Values from experiment

[experimental] Be (Im-3m, β, bcc, 1543 K): unit cell = a = 2.55 Å
[experimental] Al8Mg3FeSi6 (hexagonal): unit cell = a = 6.63 Å, c = 7.94 Å
[experimental] Tb4GaSbS9 (orthorhombic): unit cell = a = 13.53 Å, b = 13.85 Å, c = 14.05 Å
[experimental] Nb3Sn (powder, pulverized single crystal, 288 K): unit cell = a = 5.29 Å
[experimental] Co (hexagonal): unit cell = a = 2.505 Å
[experimental] SrFe12O19: unit cell = c = 23.047 Å
[experimental] N2H6FeF5 (298 K): unit cell = c = 13.5 Å
[experimental] LaCuMg (P-62m, ZrNiAl type): unit cell = c = 4.188 Å
[experimental] Ba2CuF6 (powder, orthorhombic, Cmca): unit cell = a = 15.792 Å, b = 5.915 Å, c = 5.814 Å
[experimental] NaCo(H2O)2(BP2O8)(H2O) (hexagonal): unit cell = a = 9.455 Å
[experimental] HgKSbS3: unit cell = a = 17.084 Å, b = 8.647 Å, c = 8.951 Å
[experimental] EuCu6.5In6.5 (Fm-3c, NaZn13 type): unit cell = a = 12.581 Å
[experimental] ZrO2 (P42/nmc, tetragonal): unit cell = a = 3.578 Å, c = 5.162 Å
[experimental] Co0.815Mo0.185 (Fm-3m, A1 (fcc), solubility limit): unit cell = a = 3.61 Å
[experimental] KAl0.945B0.055Si3O8 (sanidine, bulk synthesis composition): unit cell = a = 8.602 Å, b = 13.011 Å, c = 7.171 Å
[experimental] CaC2 (CaC2 II, triclinic): unit cell = a = 8.42 Å, b = 11.84 Å, c = 3.94 Å